Pt0.916W0.084 (92 wt% Pt, 8 wt% W) was studied experimentally, and its linear thermal expansion coefficient equals 9 10⁻⁶/K.

As measured, Be17Hf2 (β, provisional smoothed values, 10% uncertainty, 1000 K) is found to have a linear thermal expansion coefficient of 16.9 10⁻⁶/K.

As measured, Fe (Im-3m, bcc, 293 to 473 K) is found to have a linear thermal expansion coefficient of 12.3 10⁻⁶/K.

Sc2O3 (ceramic, 873 K) was studied experimentally, and its linear thermal expansion coefficient equals 7.74 10⁻⁶/K.

Ca (700 K) was studied experimentally, and its linear thermal expansion coefficient equals 24 10⁻⁶/K.

LiNbO3 (in the basal plane) was studied experimentally, and its linear thermal expansion coefficient equals 14.1 10⁻⁶/K.

SiO2 (amorphous, 298 K) was studied experimentally, and its linear thermal expansion coefficient equals 0.5 10⁻⁶/K.

As measured, SiC (ceramic, hot pressed, 98-99% SiC, <0.1% porosity, guideline value, 303 to 1773 K) is found to have a linear thermal expansion coefficient of 4.5 10⁻⁶/K.